Q: What heat capacity has been measured for As (α, rhombohedral, 298 K)?
A: 25 J/(mol K).

Q: What heat capacity has been measured for Nb (298.15 K)?
A: 25 J/(mol K).

Q: What heat capacity has been measured for Fe (273 to 373 K)?
A: 24 J/(mol K).

Q: What heat capacity has been measured for Au (commercially pure, 298 K)?
A: 26 J/(mol K).

Task: give the experimental result for Cu (1858 data).
Answer: heat capacity 25 J/(mol K)

Q: What heat capacity has been measured for Ir (mean over 0-100 C, 273 to 373 K)?
A: 25 J/(mol K).

Q: What heat capacity has been measured for W?
A: 26 J/(mol K).

Q: What heat capacity has been measured for Al2O3 (ceramic, 99.9% pure, 298 K)?
A: 79 J/(mol K).

Task: give the experimental result for As.
Answer: heat capacity 26 J/(mol K)

Task: give the experimental result for AsI3 (298 K).
Answer: heat capacity 106 J/(mol K)

Task: give the experimental result for BaCO3 (witherite, 298 K).
Answer: heat capacity 85 J/(mol K)

Q: What heat capacity has been measured for NaCl (273 K)?
A: 50 J/(mol K).

Task: give the experimental result for Sr (300 K).
Answer: heat capacity 26 J/(mol K)

Task: give the experimental result for Ru (291 K).
Answer: heat capacity 25 J/(mol K)

Q: What heat capacity has been measured for Li2O (298 K)?
A: 54 J/(mol K).

Task: give the experimental result for Fe3C (300 K).
Answer: heat capacity 104 J/(mol K)